Values from experiment

Experiment gives Ti70Ni30 (amorphous) a resistivity of 215 μΩ cm.